Q: What zone-centre LO phonon has been measured for AlN (P63mc, wurtzite, 298 K)?
A: 110 meV.

Task: give the experimental result for InSb (polycrystal, 300 K).
Answer: zone-centre LO phonon 23.9 meV

Q: What zone-centre LO phonon has been measured for GaN (wurtzite, approximate, low temperature)?
A: 92 meV.

Task: give the experimental result for GaAs (degenerately doped, n- and p-type).
Answer: zone-centre LO phonon 36.3 meV

Task: give the experimental result for AlN.
Answer: zone-centre LO phonon 113.7 meV

Task: give the experimental result for AlAs (approximate value).
Answer: zone-centre LO phonon 50 meV

Q: What zone-centre LO phonon has been measured for CuI (F-43m, zincblende, 4 K)?
A: 18.7 meV.

Q: What zone-centre LO phonon has been measured for BN (F-43m, zinc blende, approximate)?
A: 162 meV.

Q: What zone-centre LO phonon has been measured for ZnO (P63mc, wurtzite, E1)?
A: 74.8 meV.

Q: What zone-centre LO phonon has been measured for CdS (mode labelled Gamma15)?
A: 37.9 meV.

Q: What zone-centre LO phonon has been measured for AgBr (7 K)?
A: 17.1 meV.

Q: What zone-centre LO phonon has been measured for CuCl (bulk value)?
A: 26 meV.